Experiments find that Co (P63/mmc, ε, hcp) has a transverse speed of sound of 3000 m/s.
Experiments find that K0.8Na0.2NbO3 (orthorhombic, [001]c-poled multidomain, c44E mode, along [001]) has a transverse speed of sound of 4210 m/s.
Experiment gives Au (hard drawn, 293 K) a transverse speed of sound of 1200 m/s.
Experiments find that Pb (polycrystal, fcc) has a transverse speed of sound of 871 m/s.
Experiments find that Cd3P2 (polycrystal) has a transverse speed of sound of 2300 m/s.
Experiment gives Ag (298 K) a transverse speed of sound of 1610 m/s.
Experiments find that Ag (approximate typical value, 298 K) has a transverse speed of sound of 1700 m/s.
Experiment gives SiO2 (amorphous, fused silica) a transverse speed of sound of 3763 m/s.
Experiment gives Ag (polycrystal) a transverse speed of sound of 1710 m/s.
Experiments find that Zn4Si2O7(OH)2(H2O) (hemimorphite, single observed shear mode, near a-c plane; along = direction cosines, along [0.64,0.003,-0.769], 298 K) has a transverse speed of sound of 2944 m/s.
Experiment gives Pr a transverse speed of sound of 1410 m/s.
Experiment gives SiO2 (amorphous, film, electron-beam evaporated in UHV) a transverse speed of sound of 3330 m/s.
Experiments find that Sn (approximate typical value, 298 K) has a transverse speed of sound of 1600 m/s.